Laboratory data

compound & method & unit cell \\
\hline
NaCd2 (Fd-3m) & experiment & a = 30.56 Å \\
GdInAu (P-62m, powder, Fe2P type) & experiment & a = 7.69 Å \\
Tl2Ba2CuO6 & experiment & a = 3.86 Å, c = 23.24 Å \\
Lu5Si4 (monoclinic) & experiment & a = 7.2 Å, b = 14.11 Å, c = 7.46 Å \\
CaCeAl2FeSi3O12(OH) (allanite-(Ce), natural crystal, mixed rare earths) & experiment & a = 8.93 Å, b = 5.76 Å, c = 10.15 Å \\
NaVF3 (GdFeO3 type) & experiment & a = 5.49 Å, b = 5.68 Å, c = 7.89 Å \\
U0.986Cr0.014 (β-U, tetragonal, 993 K) & experiment & a = 10.76 Å, c = 5.65 Å \\
Ti4Sb (P63/mmc, Ni3Sn type (D019), Ti-rich of ideal Ti3Sb) & experiment & a = 5.96 Å, c = 4.81 Å \\
Cs2NaYCl6 (Fm-3m, elpasolite (cubic K2NaAlF6 type)) & experiment & a = 10.73 Å \\
SiO2 (α-tridymite) & experiment & a = 9.93 Å \\
SrMo0.5Zn0.5O3 (perovskite, cubic, above 420 C) & experiment & a = 7.95 Å \\
Ca1.92Na0.08CuO2Cl2 (I4/mmm, K2NiF4 type) & experiment & a = 3.85 Å, c = 15.1 Å \\
NaZr2P3O12 (R-3c, NASICON type, 295 K) & experiment & a = 8.81 Å, c = 22.8 Å \\
MgFeTaO5 (pseudobrookite, Cmcm setting, 1293 K) & experiment & a = 3.8 Å, b = 10.09 Å, c = 10.32 Å \\
Al3Si3N5O3 (β) & experiment & c = 2.98 Å \\
ThVB4 (ThMoB4 type) & experiment & a = 7.45 Å, b = 9.62 Å, c = 3.68 Å \\
SrBr2(H2O)6 (P321) & experiment & a = 8.23 Å, c = 4.16 Å \\
Ag2S (~C1, high-temperature phase, above 180 C) & experiment & a = 4.88 Å \\
Rb2LiDyCl6 (Fm-3m, elpasolite (cubic K2NaAlF6 type)) & experiment & a = 10.35 Å \\
CrB2 (P6/mmm, AlB2 type) & experiment & a = 2.97 Å, c = 3.07 Å \\
Cs2U3F14 (monoclinic) & experiment & a = 18.32 Å, b = 8.46 Å, c = 8.23 Å \\
VSe2 (P-3m1, 1T) & experiment & a = 3.35 Å, c = 6.1 Å \\
PaOCl2 (orthorhombic) & experiment & a = 15.25 Å, b = 17.86 Å, c = 4.01 Å \\
BaCrFe11O19 (P63/mmc, ceramic, M-type hexagonal) & experiment & a = 5.85 Å, c = 22.96 Å \\
Mg2TiO4 (Fd-3m, powder, qandilite, 1163 K) & experiment & a = 8.52 Å \\
Fe0.660Ni0.340 (powder, γ, 1937 angstrom scale, probably kX units, 288 K) & experiment & a = 3.59 Å \\
YbTe (Fm-3m, NaCl type) & experiment & a = 6.34 Å \\
Mg6Cr2(CO3)(OH)16(H2O)4 (R-3m, stichtite) & experiment & a = 6.18 Å, c = 46.83 Å \\
AlN (cubic, 300 K) & experiment & a = 4.38 Å \\
Mn3(Co(CN)6)2(H2O)12 (Fm-3m) & experiment & a = 10.44 Å \\
KFe0.75Mg2.25AlSi3O10(OH)2 (powder, biotite) & experiment & a = 5.34 Å, b = 9.24 Å, c = 10.31 Å \\
Cu3P (hexagonal) & experiment & a = 6.94 Å \\